composition & method & bulk modulus [GPa] \\
\hline
ZnTe & experiment & 50.9 \\
FeO (cubic, adiabatic, isotropic average, zero-pressure intercept of linear fit below 4.7 GPa) & experiment & 153 \\
Mg2Sn & experiment & 41 \\
LiF (Fm-3m) & experiment & 65 \\